Q: What unit cell has been measured for HfS2?
A: a = 3.635 Å, c = 5.856 Å.

Q: What unit cell has been measured for Na3Zr2Si2PO12 (powder, monoclinic NASICON, 293 K)?
A: a = 15.589 Å, b = 9.03 Å, c = 9.224 Å.

Task: give the experimental result for GeO2 (C8 (quartz type)).
Answer: unit cell a = 4.99 Å, c = 5.65 Å

Q: What unit cell has been measured for NaAl3Si3O10(OH)2 (paragonite 1M)?
A: a = 5.14 Å, b = 8.89 Å, c = 9.74 Å.

Task: give the experimental result for PbSeO3 (molybdomenite).
Answer: unit cell a = 6.86 Å, b = 5.48 Å, c = 4.5 Å

Task: give the experimental result for NOUF6 (Ia-3, cubic).
Answer: unit cell a = 10.464 Å

Task: give the experimental result for KHCO3 (high-temperature phase, C2/m, 353 K).
Answer: unit cell a = 15.194 Å, b = 5.64 Å, c = 3.734 Å

Q: What unit cell has been measured for Al2Lu3 (P42/mnm)?
A: a = 8.051 Å, c = 7.363 Å.